Experimental results

formula, source, quadrupole splitting [mm/s]
"Cs2(AuI2)(AuBr4) (powder, Au(I) site, for Au, 16 K)", measured, 4.48
"YBa2Cu3O6.95 (polycrystal, orthorhombic-I, dilute 57Co/57Fe probe, minor doublet, five-fold Cu(1) site, for Fe, 298 K)", measured, 1.1
"SnO2 (P42/mnm, rutile, for Sn, 298 K)", measured, 0.5
"FeC0.0683 (Fm-3m, austenite, Fe with one nearest C (ordered-model fit), for Fe)", measured, 0.655
"Fe(ClO4)2(H2O)6 (deuterated, for Fe, 100 K)", measured, 3.48
"BaFe10Mn2O19 (hexaferrite, 2b site, for Fe, 80 K)", measured, 1.75
"Li4.25Ti4.75Fe0.25O12 (powder, spinel, Fe(III) tetrahedral site, for Fe, 298 K)", measured, 0.29
"FeZn13 (powder, zeta, monoclinic, for Fe)", measured, 0.153
"Fe(NH4)2(SO4)2(H2O)6 (for Fe, 298 K)", measured, 1.75
"(Y0.84Sr0.16)Sr2Cu2.77Fe0.01(SO4)0.22O6.12 (Pmmm, polycrystal, species D', Fe with S near neighbour, for Fe, 298 K)", measured, 1.33
"FeSO4(H2O)4 (rozenite, for Fe)", measured, 3.13
"Fe2O3 (R-3c, hematite, for Fe, 300 K)", measured, 0.2
"FeC0.0717 (Fm-3m, austenite, Fe with one nearest C (ordered-model fit), for Fe)", measured, 0.655
"FeF3 (amorphous, film, mean of distribution, paramagnetic state, for Fe, 298 K)", measured, 0.58
"Mg0.44Fe0.20Ca0.36SiO3 (augite, Fe2+ at M1 site, heated at 675 C, for Fe, 77 K)", measured, 2.91
"ZnCrFeO4 (for Fe, 295 K)", measured, 0.5